Values from experiment

Zn4Si2O7(OH)2(H2O) (hemimorphite, near b-c plane; along = direction cosines, along [-0.012,0.701,0.713], 298 K) by measurement -> longitudinal speed of sound 5596 m/s
Mo by measurement -> longitudinal speed of sound 6213 m/s
MgAl2O4 (Fd-3m, polycrystal, spinel) by measurement -> longitudinal speed of sound 9730 m/s
Fe (293 K) by measurement -> longitudinal speed of sound 5957 m/s
Ba (Im-3m, bcc, 293 K) by measurement -> longitudinal speed of sound 2080 m/s
Os (polycrystal, 293 K) by measurement -> longitudinal speed of sound 5750 m/s
Cu (polycrystal) by measurement -> longitudinal speed of sound 4689 m/s
Zn4Si2O7(OH)2(H2O) (hemimorphite, near a-b plane; along = direction cosines, along [-0.68,-0.732,0.049], 298 K) by measurement -> longitudinal speed of sound 6028 m/s
Si3N4 (amorphous, 298 K) by measurement -> longitudinal speed of sound 10300 m/s
Pr (hexagonal, 293 K) by measurement -> longitudinal speed of sound 2660 m/s
Zn4Si2O7(OH)2(H2O) (hemimorphite, near b-c plane; along = direction cosines, along [-0.003,0.708,0.706], 298 K) by measurement -> longitudinal speed of sound 5612 m/s
Li by measurement -> longitudinal speed of sound 6030 m/s
Al2O3 (ceramic, 99.8% Al2O3, 0.2% MgO, 96% dense, 293 K) by measurement -> longitudinal speed of sound 10700 m/s
BaTiO3 (4mm, piezoelectrically stiffened, thickness-extensional mode, along c) by measurement -> longitudinal speed of sound 5440 m/s
SnSe (Pnma, α) by measurement -> longitudinal speed of sound 2717 m/s
GaP (F-43m, zincblende, along [111], 300 K) by measurement -> longitudinal speed of sound 6648 m/s